Reported measurements

Q: What ordered moment has been measured for Ni0.99Cr0.01 (in 57.3 kOe, for Ni, 4.2 K)?
A: 0.57 μB.

Q: What ordered moment has been measured for UP0.60Se0.40 (for U, 4.2 K)?
A: 1.2 μB.